Reported measurements

compound	refractive index (lab-measured)
W (at 488 nm)	3.4
Zn (at 505 nm, in the basal plane)	0.76
SiC (α, 6H)	2.7
Ca3(PO4)2 (at 589 nm, α, least principal value)	1.6